Tl₂Te₃ is characterized by a band gap of around 0.7 eV.

TlInTe₂ is a semiconductor. Its band gap is approximately 0.86 eV.

TlSe exhibits a band gap of around 0.74 eV.

Nb₃Tl is a metallic conductor, and has no band gap.